Values from experiment

In the laboratory, Ta2O5 (film, capacitor dielectric) shows a static permittivity of 26.
According to lab measurements, Ta2O5 (amorphous, film, anodic oxide, electrolytic capacitor dielectric) has a static permittivity of 25.
In the laboratory, SiC (α, DC, 298 K) shows a static permittivity of 9.7.
In the laboratory, Bi3.2Nd0.8Ti3O12 (ceramic) shows a static permittivity of 143.